Task: give the experimental result for BeO (polycrystal average from single-crystal values, 298 K).
Answer: Young's modulus 394 GPa

Task: give the experimental result for Nb (Im-3m, polycrystal, bcc, recrystallised sheet, 583 K).
Answer: Young's modulus 119 GPa

Q: What Young's modulus has been measured for K2Ti6O13 (whisker, tensile)?
A: 280 GPa.

Q: What Young's modulus has been measured for Sb?
A: 77 GPa.

Task: give the experimental result for Cu0.7Zn0.3.
Answer: Young's modulus 110 GPa

Task: give the experimental result for Cr (297 K).
Answer: Young's modulus 290 GPa

Task: give the experimental result for C (polycrystal, graphite, 298 K).
Answer: Young's modulus 10 GPa

Task: give the experimental result for W (bcc).
Answer: Young's modulus 393 GPa